Laboratory data

When InN (P63mc, wurtzite, to NaCl structure) is measured, the transition pressure is 10 GPa.
When Cr2Ge2Te6 (onset of amorphous phase, from mixed R-3 and metastable phases) is measured, the transition pressure is 23 GPa.
When ZnTe (F-43m, zincblende, to cinnabar structure (ZnTe-II)) is measured, the transition pressure is 8.5 GPa.
Researchers measured H2O (ice I, to ice III, at triple point with liquid, 251.165 K) and found that its transition pressure is 0.2099 GPa.